Experiments find that Sn (I41/amd, white tin, bct) has a density of 7.2 g/cm³.

Experiment gives K2Pt4S6 (288 K) a density of 6.44 g/cm³.

Experiment gives RhAsSb (P21/c, arsenopyrite, 298 K) a density of 8.55 g/cm³.

Experiments find that Al2O3 (θ) has a density of 3.69 g/cm³.

Experiment gives H3BO3 (P-1, sassolite, 293 K) a density of 1.48 g/cm³.

Experiments find that Mg (hcp, 273 K) has a density of 1.75 g/cm³.

Experiments find that Zn3As2 (tetragonal) has a density of 5.528 g/cm³.

Experiment gives FeTi (as-cast, 298 K) a density of 6.5 g/cm³.

Experiments find that Al6Si2O13 (mullite) has a density of 3.2 g/cm³.

Experiments find that MgSiO3 (β monoclinic pyroxene, 298 K) has a density of 3.183 g/cm³.

Experiment gives BaAl2Si2O8 (celsian) a density of 3.37 g/cm³.

Experiment gives SiO2 (quartz, 293 K) a density of 2.6 g/cm³.

Experiment gives TlMnCl3 a density of 4.76 g/cm³.

Experiments find that CuCr2O4 (tetragonal spinel) has a density of 5.4 g/cm³.

Experiment gives CuAs2 (P21/c, paxite, calculated from X-ray cell) a density of 5.97 g/cm³.

Experiment gives HfN (Fm-3m, powder, NaCl type, 302 K) a density of 13.936 g/cm³.

Experiment gives Sb2O3 (valentinite, listed as specific gravity) a density of 5.67 g/cm³.

Experiments find that Na6Si8O19 has a density of 2.47 g/cm³.

Experiment gives MgV2O4 (Fd-3m, magnesiocoulsonite, spinel, natural mineral) a density of 4.31 g/cm³.

Experiments find that Ba2Sb4GeS10 (tetragonal, calculated from X-ray cell) has a density of 4.395 g/cm³.

Experiment gives BaPb3 (R-3m, Mg3In type, X-ray density) a density of 9.62 g/cm³.

Experiment gives Ca(IO3)2 (P21/c, lautarite, 293 K) a density of 4.59 g/cm³.

Experiments find that MgBr2 (given as specific gravity) has a density of 3.72 g/cm³.

Experiments find that Zr (specific gravity of solid metal) has a density of 6.53 g/cm³.